Values from experiment

Q: What Curie temperature has been measured for Pr0.5Ca0.5Mn0.9Ru0.1O3?
A: 239 K.

Task: give the experimental result for CoMn2O4 (spinel).
Answer: Curie temperature 85 K

Task: give the experimental result for Mn5Ge3 (film, 150 nm epitaxial film on Ge(111)).
Answer: Curie temperature 297 K

Task: give the experimental result for Ni0.67Fe0.33 (disordered fcc, atomically disordered, approximate peak of composition curve).
Answer: Curie temperature 885 K

Q: What Curie temperature has been measured for Mn0.99V0.01CoGe (polycrystal, first-order magnetostructural FM/PM transition, approximate, at 0.1 T, with thermal hysteresis)?
A: 322 K.

Q: What Curie temperature has been measured for Eu2IrH5 (Fm-3m)?
A: 20 K.

Q: What Curie temperature has been measured for UAsTe (I4/mmm, UGeTe type)?
A: 66 K.

Task: give the experimental result for NdMn2Ge1.6Si0.4 (I4/mmm, polycrystal, ThCr2Si2 type, approximate; Mn sublattice, canted ferromagnet below, antiferromagnetic above).
Answer: Curie temperature 330 K

Task: give the experimental result for NiCo2O4.
Answer: Curie temperature 350 K

Task: give the experimental result for YCo12B6.
Answer: Curie temperature 171 K

Task: give the experimental result for Fe (Im-3m, bcc).
Answer: Curie temperature 1040 K

Task: give the experimental result for ZrMn2Zn20 (Fd-3m, approximate).
Answer: Curie temperature 20 K

Q: What Curie temperature has been measured for Co?
A: 1403 K.

Q: What Curie temperature has been measured for Tm3Fe5O12?
A: 549 K.

Q: What Curie temperature has been measured for Y(Co0.85Al0.15)2 (Laves phase)?
A: 26 K.

Q: What Curie temperature has been measured for Fe3Pt (disordered fcc)?
A: 290 K.